Experiments find that CuTeO3(H2O)2 (P212121, teineite, for Te-O) has a bond length of 1.88 Å.
Experiment gives PaOBr3 (C2, shortest of three Pa-O distances, for Pa-O) a bond length of 2.06 Å.
Experiment gives ThPd4 (Pm-3m, powder, L1_2 (Cu3Au type), for Th-Pd) a bond length of 2.905 Å.
Experiment gives K2CrO4 (Pnma, one of three listed Cr-O distances, for Cr-O) a bond length of 1.643 Å.
Experiment gives Al2O3 (α, average over the Al-O bonds, for Al-O) a bond length of 1.9 Å.
Experiment gives B2MgNi2.5 (P6222, for Ni-B) a bond length of 2.04 Å.
Experiment gives Eu3O4 (Eu2SrO4 type, shortest, Eu3+ site 1, for Eu-O) a bond length of 2.236 Å.
Experiments find that Cs2Re2Cl8(H2O) (hydrated Re2Cl8(H2O)2 anion in the cell, for Re-Re) has a bond length of 2.252 Å.
Experiment gives Pr (hexagonal, for Pr-Pr, 298 K) a bond length of 3.64 Å.
Experiments find that Ca2AlF7 (mean, 7-coordinate Ca1 site, for Ca-F) has a bond length of 2.316 Å.
Experiment gives SiO2 (α-quartz, mean Si-O distance in the silicate tetrahedra, for Si-O) a bond length of 1.607 Å.
Experiment gives BaS (for Ba-S) a bond length of 3.193 Å.
Experiment gives MnS2 (Pa-3, pyrite, for S-S) a bond length of 2.09 Å.
Experiments find that LaCo2Si2 (I4/mmm, ThCr2Si2 type, for Co-Si) has a bond length of 2.351 Å.
Experiments find that Ar (Fm-3m, fcc, extrapolated to 0 K and zero pressure, for Ar-Ar, 0 K) has a bond length of 3.76 Å.
Experiments find that RbBe2F5 (mean of 6 distances, for Rb-F) has a bond length of 2.91 Å.